Reported measurements

NaBr | lab-measured | spin-orbit splitting of the valence band 0.52 eV
Ge (4.2 K) | lab-measured | spin-orbit splitting of the valence band 0.296 eV
AlAs (F-43m, zincblende) | lab-measured | spin-orbit splitting of the valence band 0.28 eV
Ge (0 K) | lab-measured | spin-orbit splitting of the valence band 0.3 eV
GaAs (298 K) | lab-measured | spin-orbit splitting of the valence band 0.34 eV
GaAs (cubic, 4.2 K) | lab-measured | spin-orbit splitting of the valence band 0.341 eV
Ge (209 K) | lab-measured | spin-orbit splitting of the valence band 0.297 eV
GaAs (zinc blende) | lab-measured | spin-orbit splitting of the valence band 0.34 eV
GaAs (F-43m, zinc blende, at liquid nitrogen or helium temperature) | lab-measured | spin-orbit splitting of the valence band 0.35 eV
ZnSe (F-43m, zincblende) | lab-measured | spin-orbit splitting of the valence band 0.4 eV
HgTe | lab-measured | spin-orbit splitting of the valence band 0.98 eV
Si (approximate) | lab-measured | spin-orbit splitting of the valence band 0.05 eV